Reported measurements

| formula | volume thermal expansion coefficient [10⁻⁶/K], lab-measured |
|---|---|
| BPO4 (I-4, powder, low-cristobalite type, 298 to 1173 K) | 28 |
| Fe3O4 (Fd-3m, spinel, below Curie temperature, extrapolated to zero pressure) | 39 |
| B2O3 (amorphous, glassy state near Tg, 550 K) | 50 |
| CaCl2 (293 to 423 K) | 67 |
| Ca3Fe2(SiO4)3 (garnet (andradite), 1073 K) | 29 |
| Al2O3 (R-3c, corundum, assessed fit to data, 1000 K) | 31 |
| Ca3Mg(SiO4)2 (merwinite, 1073 K) | 42 |
| Fe2Al4Si5O18 (cordierite, unit cell, Mg fully replaced by Fe) | 13 |
| C (Fd-3m, diamond) | 3 |
| SiO2 (coesite, 298 K) | 7.4 |
| AgGaTe2 (I-42d, powder, chalcopyrite, 301 K) | 27 |
| K0.883Na0.093Ca0.024Al1.024Si2.976O8 (adularia, 673 K) | 20 |
| NaAlSi2O6 (clinopyroxene, 300 K) | 25 |
| Mn2SiO4 (700 K) | 30 |
| Mg2SiO4 (forsterite) | 34 |
| Pb0.94Cd0.06TiO3 (powder, perovskite, mean below the Curie temperature) | -24 |
| MgO (200 K) | 22 |
| SnI4 (194 to 273 K) | 300 |
| NH4Cl (solid, sample ii, 85 to 290 K) | 189 |
| Al2SiO4F2 (topaz, 673 K) | 20 |
| HgI2 (mean over range, 291 to 398 K) | 140 |
| Be3Al2Si6O18 (beryl (emerald), 313 K) | 1.7 |
| Ca0.015Mg0.305Fe0.68SiO3 (clinohypersthene, 293 to 973 K) | 33 |
| Sr2MgWO6 (Fm-3m, cubic perovskite, 573 to 1473 K) | 36 |
| MgSiO3 (Pnma, perovskite) | 32 |
| YBa2Cu3O7 | 39 |
| Fe3Al2Si3O12 (Ia-3d, garnet, 300 K) | 16 |
| PbTiO3 (tetragonal perovskite, average over tetragonal phase, below Curie point) | -20 |
| Bi (three times linear coefficient) | 39 |
| (Mg0.4Fe0.6)2SiO4 (Fd-3m, spinel, in vacuum, from Grüneisen-theory fit to measured volumes, 501 K) | 23 |
| AsCl3 (79 to 194 K) | 190 |
| Yb2O3 (Ia-3, Mn2O3 type, 298 K) | 20 |